Values from experiment

Experiment gives EuS a Debye temperature of 230 K.